Reported measurements

[experimental] AgBr (Fm-3m): hole mass = 1.1 m_e